Laboratory data

GaAs (thermal energy, from fitting between 77 and 300 K, for Cr) by measurement -> defect level below the conduction band 0.8 eV
GaN (film, acceptor, n-type, 10 MeV electron irradiated, proposed identity, for N interstitial) by measurement -> defect level below the conduction band 1 eV
Si0.975Ge0.025 (acceptor, double-negative charge state, activation energy, n-type, proton-irradiated, for Ge-vacancy pair) by measurement -> defect level below the conduction band 0.29 eV
Si (single acceptor, for vacancy-oxygen pair (VO, A center)) by measurement -> defect level below the conduction band 0.17 eV
Si (for V) by measurement -> defect level below the conduction band 0.49 eV
Si (donor, shallower level, annealed around 450 C, for oxygen-related thermal donor) by measurement -> defect level below the conduction band 0.06 eV
GaAs (deep level, As on Ga site, perhaps with adjacent vacancy, for As antisite (EL2)) by measurement -> defect level below the conduction band 0.76 eV
ZnO (acceptor (0/-), Cu on Zn site, for Cu) by measurement -> defect level below the conduction band 0.16 eV